Researchers measured Ir (from heat capacity near T = half theta, calorimetric) and found that its Debye temperature is 290 K. When Ag2S (β, cubic) is measured, the Debye temperature is 160 K. Researchers measured Fe2SiO4 (elastic, 700 K) and found that its Debye temperature is 494 K. Researchers measured Mg0.6Fe1.4SiO4 (γ (spinel), mean from high-temperature heat capacity, 350-700 K, calorimetric, 350 to 700 K) and found that its Debye temperature is 821 K. When Te (hexagonal, calorimetric) is measured, the Debye temperature is 180 K. Researchers measured Ba4Na2Ge25 (type-IX clathrate, calorimetric) and found that its Debye temperature is 250 K. When Cu is measured, the Debye temperature is 338 K. When Ge (from low-temperature heat capacity, calorimetric) is measured, the Debye temperature is 370 K. Researchers measured Al2O3 (R-3c, α, from low-temperature specific heat, calorimetric) and found that its Debye temperature is 1040 K. Researchers measured Zn (from data near half the Debye temperature, calorimetric) and found that its Debye temperature is 250 K. When B6P (R-3m, boron carbide type, elastic) is measured, the Debye temperature is 1160 K. When SnTe (cubic) is measured, the Debye temperature is 132 K.